- (NH4Cl)4CdCl2: refractive index (experimental) 1.603
- Ca2B6O11(H2O)5 (at 589 nm, colemanite, middle principal value, 298 K): refractive index (experimental) 1.592
- GaSb (at 10000 nm, 300 K): refractive index (experimental) 3.843
- GaSb (at photon energy near the band gap): refractive index (experimental) 3.8
- Ca(UO2)2(PO4)2(H2O)10.5 (at 589 nm, autunite, natural mineral, water content 10-12 H2O, anomalously biaxial, least principal value): refractive index (experimental) 1.555
- W (at 10000 nm, 293 K): refractive index (experimental) 8.25
- Ga2O3 (C2/m, at 532 nm, β, along perpendicular to (100)): refractive index (experimental) 1.9201
- Ca6Al2(SO4)3(OH)12(H2O)26 (P31c, at 589 nm, ettringite, in the basal plane): refractive index (experimental) 1.463
- Ca2H2Si2O7(H2O) (at 589 nm, suolunite, least principal value): refractive index (experimental) 1.61
- Mg2Al4Si5O18 (at 589 nm, cordierite, middle principal value): refractive index (experimental) 1.545
- Rb2Fe(SO4)2(H2O)6 (at 656 nm, least principal value): refractive index (experimental) 1.4791
- CaV2O6(H2O)2 (at 589 nm, metarossite, least principal value): refractive index (experimental) 1.84
- KH2PO4 (at 1014 nm, in the basal plane, 293 K): refractive index (experimental) 1.4954
- Na2Cr2O7(H2O)2 (single listed value): refractive index (experimental) 1.6994
- K2CO3 (at 589 nm, monoclinic, anisotropic crystal, 298 K): refractive index (experimental) 1.531
- MnO(OH) (at 589 nm, least principal value): refractive index (experimental) 2.25
- Fe2Si4O10(OH)2 (C2/m, at 589 nm, ferripyrophyllite, middle principal value): refractive index (experimental) 1.676
- Al(UO2)2(VO4)2(OH)(H2O)11 (C2/c, at 589 nm, vanuralite, middle principal value): refractive index (experimental) 1.85
- BaCl2(H2O)2 (at 589 nm, monoclinic, greatest principal value, 298 K): refractive index (experimental) 1.658
- KH2PO4 (at 750 nm, tetragonal, along c): refractive index (experimental) 1.4641
- La(NO3)3 (at 589 nm): refractive index (experimental) 1.598
- SrMoO4 (at 589 nm): refractive index (experimental) 1.91
- NaB5O8(H2O)5 (at 589 nm, sborgite, single value): refractive index (experimental) 1.44
- NH4Tb(SO4)2(H2O)4 (n_x of biaxial crystal, least principal value): refractive index (experimental) 1.54
- MgSiO3 (at 589 nm, clinoenstatite (monoclinic), synthetic, greatest principal value): refractive index (experimental) 1.658
- Y3Al5O12 (Ia-3d, at 589 nm, garnet, synthetic crystal): refractive index (experimental) 1.83
- Cu0.48Ni0.52 (at 589.3 nm, composition converted from 50 vol% Ni): refractive index (experimental) 2.33
- Pr2(SO4)3(H2O)8 (at 589 nm, middle principal value): refractive index (experimental) 1.5494
- FeAl2(SO4)4(H2O)22 (P2, at 589 nm, halotrichite, least principal value): refractive index (experimental) 1.48
- Na4P2O6(H2O)10 (at 589 nm): refractive index (experimental) 1.477
- ZnTe (at 1150 nm): refractive index (experimental) 2.77
- V2O5(H2O)3 (at 589 nm, navajoite, middle principal value): refractive index (experimental) 2.02